Values from experiment

Researchers measured GaAs (cubic) and found that its unit cell is a = 5.646 Å.

When HoAl2 (Fd-3m, Cu2Mg type) is measured, the unit cell is a = 7.813 Å.

When Tl2LiGaF6 (R-3m, 12L elpasolite, Cs2NaCrF6 type, metastable high-pressure form) is measured, the unit cell is a = 5.921 Å, c = 28.77 Å.

When CoSn2 (I4/mcm, C16) is measured, the unit cell is a = 6.35 Å, c = 5.44 Å.

When LaCo4Sb10.2Sn1.8 (Im-3, powder, filled skutterudite) is measured, the unit cell is a = 9.085 Å.

Researchers measured CeCoSi3 (I4mm, BaNiSn3 type) and found that its unit cell is a = 4.135 Å, c = 9.567 Å.

Researchers measured CuAl2 (θ, tetragonal) and found that its unit cell is a = 6.06 Å, c = 4.87 Å.

Researchers measured AmN and found that its unit cell is a = 4.995 Å.

When ZnS (film, cubic) is measured, the unit cell is a = 5.42 Å.

When Ti3In (P63/mmc, Ni3Sn type) is measured, the unit cell is a = 5.85 Å.

Researchers measured MnSO4(H2O)3.5 and found that its unit cell is a = 11.084 Å, b = 12.618 Å, c = 9.079 Å.

When CaCO3 (P63/mmc, vaterite, synthetic) is measured, the unit cell is a = 7.135 Å, c = 16.98 Å.